Values from experiment

According to lab measurements, Ca3InP3 (orthorhombic, X-ray density) has a density of 3.25 g/cm³.